Reported measurements

AlAs (X valley, longitudinal) | measured | electron mass 0.97 m_e
In0.53Ga0.47As (F-43m, zincblende) | measured | electron mass 0.041 m_e
BP (F-43m, zincblende, 300 K) | measured | electron mass 0.67 m_e
Si (normal to (100) surface, lowest inversion-layer subband, longitudinal) | measured | electron mass 0.92 m_e
Si (averaged effective mass) | measured | electron mass 0.26 m_e
GaN (P63mc, wurtzite, direct gap minimum) | measured | electron mass 0.2 m_e
PbS (from low-temperature measurements, longitudinal) | measured | electron mass 0.105 m_e
InAs | measured | electron mass 0.0239 m_e
PbSe (low temperature, transverse) | measured | electron mass 0.04 m_e
InAs0.1Sb0.9 (film, 3.4e+18 carriers per cm³, heavily doped, vapor deposited, 300 K) | measured | electron mass 0.031 m_e
PbTe (n-type, band edge, L-point ellipsoid, longitudinal, 1.2 to 4.2 K) | measured | electron mass 0.24 m_e
CdSe (cyclotron mass at 117 meV photon energy, B parallel to c, in the basal plane) | measured | electron mass 0.118 m_e
Si (density-of-states, including six valleys) | measured | electron mass 1.08 m_e
Si (Δ minimum, longitudinal, 4.2 K) | measured | electron mass 0.916 m_e
GaAs (central conduction band minimum) | measured | electron mass 0.07 m_e
Cu2O (polaron mass, at 5 K or lower, 5 K) | measured | electron mass 0.99 m_e
Si (Fd-3m, diamond, 300 K) | measured | electron mass 0.32 m_e
Si (density-of-states, 300 K) | measured | electron mass 1.05 m_e
CuCl (from emission band temperature shift) | measured | electron mass 0.48 m_e
Mg2Si0.4Sn0.6 (polycrystal, 2.4e+20 carriers per cm³, density-of-states, converged bands, Sb-doped x=0.036, 298 K) | measured | electron mass 2.55 m_e
PbS (Fm-3m, NaCl-type, density-of-states) | measured | electron mass 0.088 m_e
HgSe (F-43m, polycrystal, 2.2e+18 carriers per cm³, zincblende, 373 K) | measured | electron mass 0.044 m_e
CdTe (bare mass, polaron effect removed) | measured | electron mass 0.092 m_e
ZnS (cubic) | measured | electron mass 0.31 m_e
In2O3 (Ia-3, bixbyite, n-type, oxygen-deficient) | measured | electron mass 0.3 m_e
InAs (band edge) | measured | electron mass 0.023 m_e
CdSe (P63mc, wurtzite, average over directions, In-doped n-type, carrier density about 1E19 cm-3, 298 K) | measured | electron mass 0.125 m_e
ZnTe (zincblende, density-of-states) | measured | electron mass 0.13 m_e
In0.53Ga0.47As (F-43m, zinc blende, 300 K) | measured | electron mass 0.042 m_e
Ge (Fd-3m, diamond, L-point minimum, transverse) | measured | electron mass 0.082 m_e
CdSnAs2 (I-42d, chalcopyrite) | measured | electron mass 0.02 m_e
Bi0.89Sb0.11 (2e+15 carriers per cm³, cyclotron mass at Fermi level, L-point ellipsoid axis, along C1) | measured | electron mass 0.0025 m_e